[measured] Cu0.53Pd0.47: density = 10.4 g/cm³